Al2O3 (single-crystal fibre) by measurement -> density 4 g/cm³
Mg2Al4Si5O18 (cordierite) by measurement -> density 2.5 g/cm³